Laboratory data

## CaWO4 (I41/a, scheelite, specific gravity)
Experimental results
density: 6.1 g/cm³

## CoAs3 (skutterudite, natural mineral)
Experimental results
density: 6.5 g/cm³

## WAl4
Experimental results
density: 6.04 g/cm³

## NaCa2Si4O10F (P-1, agrellite, calculated from cell data)
Experimental results
density: 2.887 g/cm³